Measured properties

compound, source, unit cell
"Y (P63/mmc, hcp)", experimental, "a = 3.62 Å, c = 5.75 Å"